Values from experiment

FeSO4(H2O)7 (at 589 nm, melanterite, single listed value) by measurement -> refractive index 1.48
CaAl2Si2O8 (at 589 nm, anorthite (triclinic, ordered), mineral, under 10% albite, greatest principal value) by measurement -> refractive index 1.588
TiO2 (P42/mnm, rutile, visible, along c) by measurement -> refractive index 2.9029
MgF2 (at 580 nm) by measurement -> refractive index 1.377
(NH4)2PtCl6 by measurement -> refractive index 1.843
GaP (at 10000 nm, n-type) by measurement -> refractive index 2.91
Zn2AsO4OH (Pnnm, at 589 nm, adamite, natural mineral, varies with composition, least principal value) by measurement -> refractive index 1.722
Pb3CuCl2O2(OH)2 (P21/m, at 589 nm, chloroxiphite, middle principal value) by measurement -> refractive index 2.24
BaFe3(AsO4)2(OH)5 (at 589 nm, dussertite, along c) by measurement -> refractive index 1.85
CaMgSi2O6 (at 589 nm, diopside, natural mineral, representative value, least principal value) by measurement -> refractive index 1.673
Mg3La2(NO3)12(H2O)24 (at 486 nm, along c) by measurement -> refractive index 1.5242
Ca(PO3)2 (amorphous, at 546.06 nm, melt-quenched glass) by measurement -> refractive index 1.5469
Re (at 589 nm) by measurement -> refractive index 3
HfO2 (film, at 400 nm, polycrystalline film) by measurement -> refractive index 2.101
MgO (mid-range infrared, rounded) by measurement -> refractive index 1.65
HgS (at 2000 nm, rhombohedral, along c, 298 K) by measurement -> refractive index 2.8776